Laboratory data

Q: What unit cell has been measured for TiBr4?
A: a = 11.272 Å.

Task: give the experimental result for Cr2N (hexagonal).
Answer: unit cell a = 4.8 Å, c = 4.47 Å

Task: give the experimental result for La0.8Ca0.2MnO3 (powder, orthorhombic perovskite).
Answer: unit cell a = 5.482 Å, b = 7.737 Å, c = 5.483 Å

Q: What unit cell has been measured for La (Fm-3m, β (A1, fcc), high-temperature phase)?
A: a = 5.304 Å.

Task: give the experimental result for Sr(ClO3)2.
Answer: unit cell a = 12.535 Å, b = 11.457 Å, c = 7.482 Å

Q: What unit cell has been measured for Ca3Mn4(OH)6(H2O)3(PO4)4 (robertsite)?
A: a = 17.36 Å, b = 19.53 Å, c = 11.3 Å.

Q: What unit cell has been measured for Gd(OH)2Cl (1s monoclinic)?
A: b = 3.74 Å.

Task: give the experimental result for Zn(NH3)2(N3)2.
Answer: unit cell a = 9.565 Å, b = 7.158 Å, c = 18.976 Å

Task: give the experimental result for Ru0.947Rh0.053 (uncorrected for refraction, 298 K).
Answer: unit cell a = 2.705 Å, c = 4.282 Å

Task: give the experimental result for Nb0.25V0.05Ti0.7 (Im-3m, β (bcc)).
Answer: unit cell a = 3.27 Å

Q: What unit cell has been measured for CuZn (Pm-3m, CsCl type (B2))?
A: a = 2.956 Å.

Task: give the experimental result for Li3Bi (Fm-3m, D0_3).
Answer: unit cell a = 6.708 Å